Measured properties

| composition | melting point [°C], experimental |
|---|---|
| K0.54Sn3.54Bi11.46Se21 | 673 |
| Tl3VF6 | 736 |
| Pb4Bi2S7 (incongruent) | 834 |
| BaCl2 | 963 |
| ZrSi2 (incongruent (peritectic)) | 1620 |
| W2C (β) | 2857 |
| LiIO3 (α) | 420 |
| S | 115.36 |
| TaC (cubic) | 3880 |
| Fe (99.96-99.97% purity) | 1535.5 |
| NH4H2PO2 (orthorhombic) | 200 |
| As4O6 | 278 |
| Y2O3 (Ia-3) | 2430 |
| B2H6 | -166 |
| ScCl3 | 940 |
| CoGe2 (incongruent) | 842 |
| HI | -51 |
| SiO2 (in air) | 1720 |
| Ga2MgCl6 (incongruent) | 210 |
| Gd2SnS5 (orthorhombic, incongruent) | 1050 |
| Ti (rounded to nearest 10 C) | 1670 |
| Mg3(VO4)2 | 1100 |
| NaBF(CN)3 | 256 |
| TbI3 | 946 |
| Ca3Al2O6 (β) | 1535 |
| Ag3SbS3 (pyrargyrite) | 485 |
| K2UCl6 | 622 |
| CsAg2I3 | 210 |
| TlSnPS4 (orthorhombic) | 575 |
| Li0.292Mg0.708 (congruent maximum of solid solution, composition approximate) | 594 |
| RaCl2 (approximate) | 900 |
| CaSO4 | 1450 |